composition, source, Schottky barrier for electrons [eV]
"SiC (P63mc, film, (0001) face, 4H, n-type epilayer, as-grown surface, approximate, with Ti)", measured, 1.1
ZnSe (with Pt), measured, 1.4
"Ga2O3 ((-201) face, β, with Pt)", measured, 1
"CuInSe2 (effective barrier height, with Au)", measured, 0.5
"GaP ((111) face, n-type, chemically etched surface, with Cr, 300 K)", measured, 1.2
"GaN (chemically cleaned, air-exposed surface, with Pd)", measured, 0.91
"Ge (n-type, highest reported value, with Ru, 300 K)", measured, 0.38
"GaAs (film, 1e+16 carriers per cm³, MOCVD-grown GaAs, metal deposited in UHV, with Co)", measured, 0.83
"SiC (1.7e+17 carriers per cm³, 4H, n-type channel, unannealed contact, with Ti)", measured, 0.62
"Al2O3 (film, interface of oxide with parent Al electrode, with Al)", measured, 1.5
"SiO2 (amorphous, film, with Au)", measured, 4.1
"SiC (6H, n-type, with Ti, 300 K)", measured, 0.85
"Si (n-type Si, with IrSi)", measured, 0.93
"Si (n-type, with Ta)", measured, 0.55
"GaN (film, 5e+17 carriers per cm³, sputtered Cu, ideality factor 1.2, uncorrected, with Cu, 298 K)", measured, 1.1
"ZnS (vacuum-cleaved surface, with Ag, 298 K)", measured, 1.6